## Cu2S (P21/c, low chalcocite, average for triangular coordination, for Cu-S)
Experimental results
bond length: 2.3 Å

## I2 (Cmce, intramolecular distance, for I-I, 110 K)
Experimental results
bond length: 2.7 Å

## SrAg (Pnma, orthorhombic, for Ag-Ag)
Experimental results
bond length: 2.9 Å

## Li2SO4(H2O) (water-sulphate hydrogen bond, for O-H)
Experimental results
bond length: 0.97 Å

## Gd2Cl3 (shared edges of Gd6 octahedra, shortest Gd-Gd, for Gd-Gd)
Experimental results
bond length: 3.4 Å

## TmCo2Si2 (I4/mmm, ThCr2Si2 type, for Co-Si)
Experimental results
bond length: 2.3 Å

## I2Cl6 (shorter I-Cl bond in I2Cl6 molecule, for I-Cl)
Experimental results
bond length: 2.4 Å

## Ti3Sb (I4/mcm, tetragonal, for Ti-Ti)
Experimental results
bond length: 2.6 Å

## K2Pb2Ge2O7 (P-3, terminal Ge-O bond, for Ge-O)
Experimental results
bond length: 1.8 Å

## NiBi (P63/mmc, NiAs type, for Ni-Bi)
Experimental results
bond length: 2.7 Å

## HfSiO4 (I41/amd, hafnon, for Si-O)
Experimental results
bond length: 1.6 Å

## OsB2 (for B-B)
Experimental results
bond length: 1.9 Å

## FeSiO3 (P21/c, clinoferrosilite, mean over M2 octahedron, for Fe-O)
Experimental results
bond length: 2.2 Å

## CuCl (tetrahedrally coordinated structure, for Cu-Cl)
Experimental results
bond length: 2.4 Å

## ErBa2Cu3O6.99 (Pmmm, orthorhombic, Ba-O(5), O site mostly vacant, for Ba-O)
Experimental results
bond length: 2.9 Å

## In (for In-In, 293 K)
Experimental results
bond length: 3.3 Å

## Pu3Al (distorted AuCu3 type, for Pu-Pu)
Experimental results
bond length: 3.2 Å

## Fe (Im-3m, α, bcc, for Fe-Fe)
Experimental results
bond length: 2.5 Å

## Ni63Nb37 (amorphous, for Ni-Nb)
Experimental results
bond length: 2.6 Å

## LiV2O4 (minimum V-O distance, for V-O, 20 K)
Experimental results
bond length: 2 Å

## Cd (hcp, shorter of two near-neighbour distances, for Cd-Cd)
Experimental results
bond length: 3 Å

## Ga2S3 (sphalerite type, for Ga-S)
Experimental results
bond length: 2.2 Å

## Nb3Sn (Pm-3n, A15, for Nb-Nb)
Experimental results
bond length: 2.6 Å

## TiO2 (P42/mnm, rutile, two axial bonds of octahedron, for Ti-O)
Experimental results
bond length: 2 Å